Measured properties

## Ba3CuGa2F14
Measured results
unit cell: a = 7.4 Å, b = 27.88 Å, c = 5.52 Å

## YIr4B4 (P42/n, NdCo4B4 type)
Measured results
unit cell: a = 7.55 Å, c = 3.98 Å

## SmS0.3Sb0.7 (298 K)
Measured results
unit cell: a = 6.14 Å

## Ba(BrO3)2 (form I)
Measured results
unit cell: a = 13.31 Å, b = 7.9 Å, c = 8.58 Å

## Co(NH3)6SO4I (Fm-3m, K2PtCl6 type (J1_1))
Measured results
unit cell: a = 10.73 Å

## TiSi2 (orthorhombic)
Measured results
unit cell: c = 8.55 Å

## Zr2InC (211 MAX phase)
Measured results
unit cell: a = 3.34 Å, c = 14.91 Å

## Fe (Fm-3m, fcc, high-temperature phase)
Measured results
unit cell: a = 3.66 Å

## Si (diamond)
Measured results
unit cell: a = 5.43 Å

## Nd3AlN (cubic, nitrogen-deficient)
Measured results
unit cell: a = 4.91 Å

## C (P63/mmc, hexagonal diamond, 298 K)
Measured results
unit cell: a = 2.51 Å, c = 4.17 Å

## Co (Fm-3m, fcc (β), 293 K)
Measured results
unit cell: a = 3.55 Å

## NaBrO3 (P213, 298.2 K)
Measured results
unit cell: a = 6.71 Å

## C (graphite, rhombohedral, hexagonal axes)
Measured results
unit cell: a = 2.46 Å, c = 10.04 Å

## NH4I (Fm-3m, NaCl type, 298 K)
Measured results
unit cell: a = 7.24 Å

## Tl2Ba2Ca2Cu3O10 (tetragonal, oxygen content 10-x)
Measured results
unit cell: a = 3.85 Å, c = 35.73 Å

## RbFeS2
Measured results
unit cell: a = 7.22 Å, b = 11.72 Å, c = 5.43 Å

## Mn(BF4)2(H2O)6 (hexagonal)
Measured results
unit cell: a = 15.46 Å, c = 5.44 Å

## La1.8Ba0.2CuO4 (tetragonal, nominal O4, 298 K)
Measured results
unit cell: a = 3.78 Å, c = 13.32 Å

## KAlSi2O6 (leucite, tetragonal, 298 K)
Measured results
unit cell: a = 13.07 Å, c = 13.74 Å

## Bi2S3 (orthorhombic)
Measured results
unit cell: a = 11.11 Å, b = 11.25 Å, c = 3.97 Å

## AlPb2(PO4)(VO4)(OH) (bushmakinite)
Measured results
unit cell: a = 7.73 Å, b = 5.81 Å, c = 8.69 Å

## MoSe (P63/m)
Measured results
unit cell: a = 8.35 Å, c = 4.44 Å

## PtSi (B31)
Measured results
unit cell: a = 5.93 Å, b = 5.6 Å, c = 3.6 Å